FeOOH (akaganéite (β), highest-field of three fitted sextets, for Fe, 4 K) | experimental | hyperfine field 486 kOe
Fe1.05Te (Fe1 site, in-layer iron far from excess Fe, for Fe, 4.2 K) | experimental | hyperfine field 95 kOe
CoO (at Fe3+ probe ions, for Fe, 169 K) | experimental | hyperfine field 544 kOe
V3O5 (at dilute 57Fe dopant, 1 at.%, for Fe, 4.2 K) | experimental | hyperfine field 390 kOe